## Pb0.95La0.025Li0.025Zr0.53Ti0.47O3 (ceramic, perovskite, effective r_c)
Measured results
Pockels coefficient: 240 pm/V

## KH2PO4 (at 546 nm, r63, clamped)
Measured results
Pockels coefficient: 9.7 pm/V